Experimental results

Q: What formation enthalpy has been measured for Mg17Al12 (I-43m, α-Mn type)?
A: -110 kJ/mol.

Task: give the experimental result for MgTiO3.
Answer: formation enthalpy -1573.6 kJ/mol

Q: What formation enthalpy has been measured for FeO(OH) (α, 298 K)?
A: -559.8 kJ/mol.

Task: give the experimental result for BaCO3 (witherite, 298 K).
Answer: formation enthalpy -1216.3 kJ/mol

Q: What formation enthalpy has been measured for HfF4 (298 K)?
A: -1930 kJ/mol.

Task: give the experimental result for IrS2 (298 K).
Answer: formation enthalpy -126 kJ/mol

Q: What formation enthalpy has been measured for Hg2(N3)2 (298 K)?
A: 592 kJ/mol.

Task: give the experimental result for Pr(NO3)3(H2O)4 (tetrahydrate).
Answer: formation enthalpy -2492 kJ/mol

Q: What formation enthalpy has been measured for HgI (298 K)?
A: -60.3 kJ/mol.

Task: give the experimental result for La(NO3)3.
Answer: formation enthalpy -1254 kJ/mol

Task: give the experimental result for Nd2(SeO3)3(H2O)8 (amorphous, octahydrate, water content assumed, 298 K).
Answer: formation enthalpy -5141.4 kJ/mol

Task: give the experimental result for Pd5B2 (C2/c, Mn5C2 type).
Answer: formation enthalpy -179.3 kJ/mol

Q: What formation enthalpy has been measured for S (monoclinic, relative to rhombic sulfur, 298 K)?
A: 0.297 kJ/mol.

Q: What formation enthalpy has been measured for Na2O (298 K)?
A: -430.6 kJ/mol.

Q: What formation enthalpy has been measured for AlTi (δ)?
A: -73.9 kJ/mol.

Task: give the experimental result for Zr2Si.
Answer: formation enthalpy -209.2 kJ/mol

Task: give the experimental result for FeOOH (Pnma, goethite, 298 K).
Answer: formation enthalpy -558.98 kJ/mol

Task: give the experimental result for CaCO3 (calcite, 298 K).
Answer: formation enthalpy -1206 kJ/mol

Task: give the experimental result for SiO (amorphous, 298 K).
Answer: formation enthalpy -445.6 kJ/mol

Q: What formation enthalpy has been measured for CrI3 (298 K)?
A: -205.1 kJ/mol.

Q: What formation enthalpy has been measured for MnP (relative to red phosphorus, 298 K)?
A: -96.2 kJ/mol.

Task: give the experimental result for IrF6.
Answer: formation enthalpy -580 kJ/mol

Q: What formation enthalpy has been measured for FeS2 (298 K)?
A: -162.3 kJ/mol.

Task: give the experimental result for Mn2Hg5.
Answer: formation enthalpy -9.19 kJ/mol